formula, source, standard entropy [J/(mol K)]
"CaSiO3 (wollastonite, 298.15 K)", experimental, 81.7
CoF2 (298 K), experimental, 82
"Mg2Si2O6 (P21/c, clinoenstatite, 298 K)", experimental, 132.7
"KAlSi1.81O5.62(H2O)1.69 (merlinoite, 298 K)", experimental, 259.7
PdO (298 K), experimental, 36.8
"KMg3AlSi3O10(OH)2 (phlogopite, 298 K)", experimental, 328
Mn3(AsO4)2 (298.15 K), experimental, 319.62
CaSO4 (beta soluble), experimental, 108.37
Ag2SeO3, experimental, 230.12
MnO2 (298 K), experimental, 53.172
Li4SiO4 (298.15 K), experimental, 121.34
"KBr (Fm-3m, B1, 298 K)", experimental, 96.41
BeCl2 (298 K), experimental, 82.7
HBO2 (298 K), experimental, 49
Na2SeO3 (298.15 K), experimental, 147.4
NaNH2 (298.15 K), experimental, 76.9
"Sn (Fd-3m, grey tin, 298.15 K)", experimental, 44.76
Li2TiO3 (298 K), experimental, 92.05
ZrB2 (298 K), experimental, 35.9
"SrB4O7 (orthorhombic, 298 K)", experimental, 144.3
SbOCl (298 K), experimental, 107.53
Ag7SbS6 (298 K), experimental, 595.3
CaFe2O4 (298 K), experimental, 145
"KHSO4 (α, orthorhombic)", experimental, 142
Ni(OH)2 (298 K), experimental, 79
CoCl2 (298.15 K), experimental, 109.27
Na2S, experimental, 96
SrSiO3 (298 K), experimental, 96.65
"NiO (composition NiO1.005, 298 K)", experimental, 38.5
SrBr2 (298.15 K), experimental, 143.5
"PbO2 (tetragonal, 298 K)", experimental, 68.6
Cu (298 K), experimental, 33.4